Laboratory data

Researchers measured XeF2RuF5 (shorter of two Xe-F bonds, for Xe-F) and found that its bond length is 1.9 Å.